Laboratory data

## GaSb (F-43m, zincblende, 300 K)
Measured results
Debye temperature: 266 K

## Er (effective value at T near half the Debye temperature, calorimetric)
Measured results
Debye temperature: 165 K

## SrPt2Sb2 (polycrystal, arc-melted; structure differs from tetragonal CaBe2Ge2 type, calorimetric)
Measured results
Debye temperature: 183 K

## Tb (α′, at 0 K, calorimetric)
Measured results
Debye temperature: 169.6 K

## NdOs4Sb12 (skutterudite, fit with separate Einstein term for Nd, calorimetric)
Measured results
Debye temperature: 255 K

## Cu (from low-temperature heat capacity, calorimetric)
Measured results
Debye temperature: 343 K

## Li (from heat capacity at T via T^3 law, calorimetric, 20 K)
Measured results
Debye temperature: 340 K

## ZrNi2Al (Fm-3m, Heusler)
Measured results
Debye temperature: 276 K